Measured properties

Task: give the experimental result for Y2O2Bi (I4/mmm, polycrystal, ThCr2Si2 type, as-synthesized sample A, c/a 3.421).
Answer: superconducting temperature 1.9 K

Task: give the experimental result for (V0.918Ti0.082)3Ga (Pm-3n, Cr3Si type).
Answer: superconducting temperature 13 K

Q: What superconducting temperature has been measured for (Nd0.7125Ce0.0875Sr0.2)2CuO4 (ceramic, T*, oxygen content 4-y)?
A: 18 K.

Q: What superconducting temperature has been measured for V3Si (zero field)?
A: 17 K.

Q: What superconducting temperature has been measured for YBa2Cu3O6.93 (orthorhombic, onset)?
A: 96 K.

Task: give the experimental result for Ga5V2 (tetragonal (Mn2Hg5 type)).
Answer: superconducting temperature 3.5 K

Q: What superconducting temperature has been measured for Nd1.85Ce0.15CuO4 (T', approximate, same value quoted for R = Pr to Sm)?
A: 24 K.

Q: What superconducting temperature has been measured for (Pb0.5Cu0.5)(Eu0.75Ce0.25)2(Sr0.875Nd0.125)2Cu2O9 (ceramic, 1222, onset, nominal composition, oxygen content about 9, sintered in O2)?
A: 32 K.

Task: give the experimental result for Pb3Na (cubic, has a homogeneity range).
Answer: superconducting temperature 5.6 K

Task: give the experimental result for La1.85Sr0.15CuO4 (approximate, maximum versus Sr content).
Answer: superconducting temperature 40 K

Task: give the experimental result for Sr2RuO4 (I4/mmm, K2NiF4 type).
Answer: superconducting temperature 1.5 K

Task: give the experimental result for B2Pt3Sr0.67 (hP12 (B2BaPt3 type)).
Answer: superconducting temperature 2.8 K

Q: What superconducting temperature has been measured for Ir5Th?
A: 3.9 K.

Q: What superconducting temperature has been measured for Bi2Sr2CaCu2O8 (onset; oxygen content 8+y)?
A: 87 K.

Task: give the experimental result for Rh2Sr.
Answer: superconducting temperature 6.2 K

Q: What superconducting temperature has been measured for CeIr2?
A: 0.21 K.

Q: What superconducting temperature has been measured for Cd2Re2O7 (alpha-pyrochlore)?
A: 0.97 K.

Q: What superconducting temperature has been measured for Nb3Ge (Pm-3n, A15, onset, CVD, unirradiated, about 76 at% Nb)?
A: 20 K.

Task: give the experimental result for Fe3Lu2Si5 (tP40 (Fe3Sc2Si5)).
Answer: superconducting temperature 6.1 K

Task: give the experimental result for Nb3Ge (Pm-3n, A15).
Answer: superconducting temperature 24 K

Q: What superconducting temperature has been measured for La1.95Ba0.05CuO4?
A: 6 K.

Q: What superconducting temperature has been measured for HgBa2Ca3Cu4O10 (Hg-1234, highest reported, nominal oxygen content)?
A: 127 K.

Task: give the experimental result for HgBa2Ca3Cu4O10 (Hg-1234, onset, as-prepared, overdoped, excess oxygen).
Answer: superconducting temperature 116 K

Task: give the experimental result for Al (99.996% purity).
Answer: superconducting temperature 1.2 K